Measured properties

[experimental] Tl4Ge4Se10 (Tl4Ge4S10 type): unit cell = a = 15.602 Å, b = 15.549 Å, c = 9.052 Å
[experimental] ZnF2 (P42/mnm, C4 (rutile) type): unit cell = a = 4.73 Å, c = 3.15 Å
[experimental] Ba(Ce0.5Nb0.5)O3 (perovskite): unit cell = a = 4.293 Å
[experimental] NiCoFeCr (Fm-3m, fcc): unit cell = a = 3.589 Å